GeSbBiTe₄ exhibits a bandgap of about 0.2 eV.

Te₂I is a semiconductor. Its bandgap is around 0.69 eV.